- Mo (1111 K): Young's modulus (measured) 276 GPa
- Bi2Te3 (bulk): Young's modulus (measured) 32.4 GPa
- Dy2O3 (ceramic, pore-free): Young's modulus (measured) 170.5 GPa
- Na (cubic, 298 K): Young's modulus (measured) 4.81 GPa
- InSb (p-type, 0.01 ohm cm, along [111]): Young's modulus (measured) 74.5 GPa
- Al2O3 (ceramic, typical alumina ceramic, specific gravity 3.7): Young's modulus (measured) 310 GPa
- B (298 K): Young's modulus (measured) 440 GPa
- Fe (bulk reference value, conventional grain size): Young's modulus (measured) 211 GPa
- Cu (typical rounded value): Young's modulus (measured) 120 GPa
- Au (drawn): Young's modulus (measured) 78.6 GPa
- Cr (Im-3m, bcc): Young's modulus (measured) 290 GPa
- TiO2 (ceramic): Young's modulus (measured) 285 GPa
- Sr (Fm-3m, fcc): Young's modulus (measured) 13.9 GPa
- Pt0.351Pd0.516Rh0.133 (298 K): Young's modulus (measured) 166.7 GPa
- ZrH0.72 (1200 K): Young's modulus (measured) 30 GPa
- C (monolayer, graphene, approximate value): Young's modulus (measured) 1000 GPa
- NiAl (β, along [110]): Young's modulus (measured) 190 GPa
- TiB2 (293 K): Young's modulus (measured) 529.56 GPa
- W (bcc): Young's modulus (measured) 396 GPa
- Pd (99.9% purity, 523 K): Young's modulus (measured) 121 GPa
- B4C (ceramic, density 2408 kg/m3, 298 K): Young's modulus (measured) 448.1 GPa
- Au (polycrystal, cast): Young's modulus (measured) 74.5 GPa
- La (P63/mmc, α): Young's modulus (measured) 39.2 GPa
- C (Fd-3m, polycrystal, diamond, CVD diamond): Young's modulus (measured) 1180 GPa
- Ag (Fm-3m, fcc (A1), 298 K): Young's modulus (measured) 81.89 GPa
- Mo (Im-3m, bcc, 293 K): Young's modulus (measured) 326 GPa
- C (amorphous, film, diamond-like carbon, deposited at 1e-5 Pa): Young's modulus (measured) 650 GPa
- Mo: Young's modulus (measured) 347 GPa
- SiC (listed among synthetic fibers, 296 K): Young's modulus (measured) 410 GPa
- MgAl2O4 (ceramic, spinel, sintered, about 5% porosity): Young's modulus (measured) 237.9 GPa
- Mg80Y10Cu10 (amorphous, rapidly quenched ribbon): Young's modulus (measured) 46 GPa
- Si3N4 (ceramic): Young's modulus (measured) 315 GPa